Task: give the experimental result for NiO (bulk value).
Answer: optical gap 4.0 eV

Task: give the experimental result for Na2MoO4 (absorption edge from [F(R)hv]^2 plot, UV-Vis diffuse reflectance).
Answer: optical gap 4.57 eV

Q: What optical gap has been measured for CdTe (optical measurements)?
A: 1.48 eV.

Q: What optical gap has been measured for Cd0.1Mn0.9Se (Fm-3m, NaCl type, reflection, 298 K)?
A: 1.94 eV.

Task: give the experimental result for CuGe2P3 (powder, diffuse reflection).
Answer: optical gap 0.9 eV

Q: What optical gap has been measured for Si (amorphous, film, hydrogenated a-Si:H, helium-diluted silane PECVD at 210 C, Tauc plot)?
A: 1.6 eV.

Task: give the experimental result for CuSbS2 (film, direct, chemical bath deposited, annealed at 400 C).
Answer: optical gap 1.52 eV

Q: What optical gap has been measured for Cd0.95In0.05O (n-type In-doped, Burstein-Moss shifted)?
A: 3.11 eV.

Task: give the experimental result for Ga2O3 (C2/m, film, β, approximate, sol-gel film on c-plane sapphire).
Answer: optical gap 4.8 eV

Task: give the experimental result for CuGaS2 (I-42d, chalcopyrite, optical absorption edge).
Answer: optical gap 2.5 eV

Q: What optical gap has been measured for Si (amorphous, film, a-Si:H, hydrogenated, undoped, 10 kHz glow discharge)?
A: 1.73 eV.

Q: What optical gap has been measured for TaON (powder, diffuse reflectance onset)?
A: 2.5 eV.

Q: What optical gap has been measured for C (amorphous, film, 2000 eV C+ implanted, fluence 5e17, 0.02 H per C, from eps_i^0.5 plot, lower than usual Tauc gap, ellipsometry)?
A: 0.5 eV.

Task: give the experimental result for Mg0.10Zn0.90O (film, wurtzite, direct, MOCVD film on sapphire, transmittance).
Answer: optical gap 3.58 eV

Q: What optical gap has been measured for Na0.873K0.027Ba0.1Nb0.855Sb0.045Ti0.1O3 (ceramic, direct-gap Tauc extrapolation, UV-visible Tauc plot)?
A: 3.34 eV.

Q: What optical gap has been measured for HfO2 (film, ALD film, 45-70 nm thick, optical transmittance)?
A: 5.75 eV.